| Compound | E_g (eV) |
|---|---|
| Na6Cd7S10 | 2.62 |
| CePtSi3 | 0 |
| cerium dialuminide | 0 |
| Ce3I(SiS4)2 | 2.92 |